Laboratory data

According to lab measurements, BN (298.15 K) has a standard entropy of 3.7 cal/(mol K). According to lab measurements, TaFe2 (298 K) has a standard entropy of 26 cal/(mol K). According to lab measurements, NiCl2(H2O)4 (298.15 K) has a standard entropy of 58 cal/(mol K). According to lab measurements, SbCl3 (298 K) has a standard entropy of 44 cal/(mol K).